Experimental results

- Co0.3NbS2 (3.8e+21 carriers per cm³): resistivity (experimental) 350 μΩ cm
- Au0.5577Pd0.4423 (293 K): resistivity (experimental) 18.46 μΩ cm
- Fe (given as conductivity, 293 K): resistivity (experimental) 9.62 μΩ cm
- Mo3Si (Pm-3n, A15): resistivity (experimental) 21.6 μΩ cm
- Na: resistivity (experimental) 4.985 μΩ cm
- Cu0.418Pd0.582 (polycrystal, 350 K): resistivity (experimental) 47.11 μΩ cm
- Fe0.879Si0.121 (6.5 wt% Si alloy): resistivity (experimental) 82 μΩ cm
- Mg (close-packed hexagonal, 293 K): resistivity (experimental) 4.46 μΩ cm